Measured properties

| composition | refractive index, experimental |
|---|---|
| TlBr (at 24000 nm, thin-film databook value) | 2.3 |
| MnS (Fm-3m, at 700 nm, α) | 2.8 |
| KH2PO4 (at 1500 nm, absolute, relative to vacuum, along c, 297.95 K) | 1.5 |
| K2Mn2(SO4)3 (P213, at 589 nm, manganolangbeinite) | 1.6 |